By experiment, one obtains for NbN a melting point of 2580 °C.
Measurements on InP (F-43m, zincblende) yield a melting point of 1060 °C.
Measurements on BI3 yield a melting point of 50 °C.
Measurements on MgZn2 yield a melting point of 589 °C.
By experiment, one obtains for W a melting point of 3430 °C.
Measurements on CsCl yield a melting point of 640 °C.
Measurements on Gd3Sc2Al3O12 (Nd-doped laser crystal) yield a melting point of 1900 °C.
By experiment, one obtains for CaSO4 (anhydrite) a melting point of 1400 °C.
By experiment, one obtains for MgCr2O4 (Fd-3m, spinel, approximate) a melting point of 2350 °C.
By experiment, one obtains for NaF a melting point of 992 °C.
Measurements on CdTe (F-43m, zincblende) yield a melting point of 1090 °C.
By experiment, one obtains for Al6Si2O13 (Pbam, mullite, incongruent, approximate) a melting point of 1830 °C.
By experiment, one obtains for KFeCl3 (congruent) a melting point of 399 °C.
Measurements on Y3Al5O12 (garnet, doped with 1 at% Nd) yield a melting point of 1970 °C.
By experiment, one obtains for Fe0.58Sb0.42 (P63/mmc, β, NiAs type, congruent) a melting point of 1020 °C.
By experiment, one obtains for UO2 (fcc cubic) a melting point of 2800 °C.
Measurements on ZnSm2S4 yield a melting point of 1400 °C.
By experiment, one obtains for Al2Se3 (Cc, monoclinic) a melting point of 950 °C.
Measurements on Al2O3 (ceramic, 99.5% purity) yield a melting point of 2050 °C.
Measurements on HfC0.99 yield a melting point of 3930 °C.
By experiment, one obtains for Au2SeTe (primitive orthorhombic) a melting point of 471 °C.
By experiment, one obtains for Ti2S (incongruent (peritectic)) a melting point of 1410 °C.
Measurements on Ge3Bi2Te6 (incongruent) yield a melting point of 650 °C.
By experiment, one obtains for Hg2Na a melting point of 350 °C.